Experimental results

composition, source, work function [eV]
Nb ((335) face), lab-measured, 4.55
"LaB6 (polycrystal, 300 K)", lab-measured, 2.77
Mn, lab-measured, 3.76
Ba, lab-measured, 2.4
"Ta (Im-3m, (111) face, bcc)", lab-measured, 4
"ThO2 (effective thermionic work function at T, 1900 K)", lab-measured, 3.1
Rh ((111) face), lab-measured, 5.2
Cu, lab-measured, 4.77
"Ir (fcc, average over total surface)", lab-measured, 5
"Ta (Richardson constant phi_0, extrapolated to 0 K)", lab-measured, 4.1
Mo, lab-measured, 4.4
Co, lab-measured, 4.63
"W (average, thermionic cathode)", lab-measured, 4.53
"W ((100) face, 295 K)", lab-measured, 4.57
ZrC, lab-measured, 3.4
Pt (Richardson value), lab-measured, 5.32